formula & method & Vickers hardness [kgf/mm²] \\
\hline
Cu6SnWS8 (kiddcreekite, 100 g load) & experiment & 183 \\
ZrN & experiment & 1520 \\
Ag (1073 K) & experiment & 5.6 \\
Pb (298 K) & experiment & 5 \\